Some typical values of the energy gap are 2.4 eV for CuGa₃S₅ and 1.42 eV for GaAs.